compound & method & magnetic order \\
\hline
Y3Co5Ni8B2 & experiment & ferromagnetic \\
Pr0.5Sr0.5MnO3 (polycrystal, quenched rapidly in water, 4.2 K) & experiment & ferromagnetic \\
CuFe2O4 (film, cubic spinel, as-sputtered in Ar, 298 K) & experiment & ferrimagnetic \\
UPd2Si2 (I4/mmm, ThCr2Si2 type, commensurate type-I ground state) & experiment & antiferromagnetic \\
MnCo0.96Zr0.04Ge (P63/mmc, hexagonal Ni2In-type, noncollinear) & experiment & ferromagnetic \\
DyFe3(BO3)4 (P3121) & experiment & antiferromagnetic \\
Sr0.9Ce0.1MnO3 (I4/mcm, tetragonal perovskite, C-type, spins along c) & experiment & antiferromagnetic \\
YFe2 (cubic Laves) & experiment & ferromagnetic \\